Values from experiment

formula & method & defect level below the conduction band [eV] \\
\hline
Si (double donor, ++/+, substitutional, 1s(A1), for Se) & experiment & 0.5932 \\
Ge (acceptor, -/2-, substitutional, for Au) & experiment & 0.2 \\
AgCl (donor E', thermal activation energy, chalcogenide ion presumed on halide site, for S) & experiment & 0.09 \\
GaP (one-electron center, thermal energy, for O, 0 K) & experiment & 0.899 \\
CdTe (donor, singly ionised Cd_i+, for Cd interstitial) & experiment & 0.02 \\
Si (donor (+/0), bond-centre site, for H) & experiment & 0.2 \\
ZnTe (isoelectronic electron trap, for O) & experiment & 0.4 \\
Si (-/2- transition, hydrogenated Ag-doped p-Si, for AgH1 complex) & experiment & 0.09 \\
Si (donor, paramagnetic charge state, optical threshold, for S pair) & experiment & 0.37 \\
Si (electron trap, 1 MeV electron irradiated, for vacancy-oxygen pair) & experiment & 0.18 \\
Si (nitrogen-related level, after annealing, for N) & experiment & 0.5 \\
Si (for Ta) & experiment & 0.43 \\
Si (Co-related electron trap in n-type, activation energy, for Co) & experiment & 0.21 \\
CdTe (donor, Te_Cd+, Te on Cd site, for Te antisite) & experiment & 0.01 \\
Si (donor, for Au, 300 K) & experiment & 0.77 \\
GaAs (donor, 0/+, tetrahedral interstitial muonium, thermal ionization energy, tentative assignment, for Mu) & experiment & 0.451 \\
Si (acceptor, after electron irradiation, for C interstitial) & experiment & 0.12 \\
Si (acceptor, (-/0) transition, at Si(111)-SiO2 interface, for dangling bond (P_b center)) & experiment & 0.3 \\
Ge (acceptor, -/2-, substitutional, for Ag) & experiment & 0.27 \\
C (diamond, donor, substitutional doping, for N) & experiment & 1.7 \\
KCl (thermal ionization energy of the metastable shallow state, not the F center ground state, for F center with shallowly trapped extra electron (bound polaron)) & experiment & 0.33 \\
GaAs (deep donor EL2, thermal activation energy, for As antisite) & experiment & 0.773 \\
Si (for Tm) & experiment & 0.29 \\
SiC (P63mc, film, 4H, Z1/Z2 level, carbon-vacancy related, epilayer, for C vacancy) & experiment & 0.6 \\
GaAs (acceptor, for Cr) & experiment & 0.63 \\
InP (electron trap, for Fe) & experiment & 0.24 \\
Si (electron trap, for (Fe_i)2V2 complex (two interstitial Fe, divacancy)) & experiment & 0.22 \\
SiC (P63mc, 6H, donor, for N) & experiment & 0.138 \\
Si (E40 level, for Ti) & experiment & 0.08 \\
Si (acceptor, negatively charged divacancy, assignment disputed, for divacancy) & experiment & 0.42 \\
Si (for Co) & experiment & 0.36 \\
InP (deep acceptor, for Cr) & experiment & 0.4 \\